Experimental results

According to lab measurements, Mg2SiO4 (forsterite, approximate high-temperature value) has a volume thermal expansion coefficient of 38 10⁻⁶/K. In the laboratory, Yb (297 K) shows a volume thermal expansion coefficient of 79 10⁻⁶/K. In the laboratory, In (298 K) shows a volume thermal expansion coefficient of 99 10⁻⁶/K. According to lab measurements, Y2(WO4)3 (Pbcn, orthorhombic, 15 to 1073 K) has a volume thermal expansion coefficient of -21 10⁻⁶/K. According to lab measurements, KCl (mean over a range from 273 K) has a volume thermal expansion coefficient of 101 10⁻⁶/K. In the laboratory, CuI (mean over range, 293 to 423 K) shows a volume thermal expansion coefficient of 67 10⁻⁶/K. In the laboratory, Mg2SiO4 (Pnma, olivine, 298 K) shows a volume thermal expansion coefficient of 26 10⁻⁶/K. According to lab measurements, Mg2GeO4 (Fd-3m, spinel, 298 to 1273 K) has a volume thermal expansion coefficient of 32 10⁻⁶/K. In the laboratory, RbI (Fm-3m, B1, 196 to 273 K) shows a volume thermal expansion coefficient of 119 10⁻⁶/K. In the laboratory, Na0.78K0.22AlSiO4 (nepheline, 1073 K) shows a volume thermal expansion coefficient of 72 10⁻⁶/K. According to lab measurements, Cs2S2O6 (hexagonal, 293 K) has a volume thermal expansion coefficient of 138 10⁻⁶/K. According to lab measurements, H2O (P63/mmc, ice Ih, 273 K) has a volume thermal expansion coefficient of 159 10⁻⁶/K.